SiC (ceramic, 1 kg load, hot pressed at 2200 C with 2.5 wt% AlN, 0.5 wt% B4C and surfactant additives, near full density) by measurement -> Knoop hardness 23.4 GPa
Al2O3 (ceramic, 137.3 N load, single indentation, little spalling, AD995 alumina) by measurement -> Knoop hardness 12.9 GPa
AlN (P63mc, (0001) face, wurtzite, approximate) by measurement -> Knoop hardness 12 GPa
C (Fd-3m, diamond) by measurement -> Knoop hardness 62 GPa
BN ((001) face, cubic, along [100]) by measurement -> Knoop hardness 43.12 GPa
LiTaO3 ((01-10) face, long edge of indenter along [11-20], along [11-20], 298 K) by measurement -> Knoop hardness 6.6 GPa
SiC ((0001) face, α, 100 g load) by measurement -> Knoop hardness 29.17 GPa
GaP by measurement -> Knoop hardness 9 GPa
Si3N4 (ceramic, 3 N load) by measurement -> Knoop hardness 15 GPa
Ge10As40Se50 (amorphous) by measurement -> Knoop hardness 1.12 GPa
BN (F-43m, (001) face, zincblende, load 4.9 N, along [110], 298 K) by measurement -> Knoop hardness 29.89 GPa
TiC by measurement -> Knoop hardness 25 GPa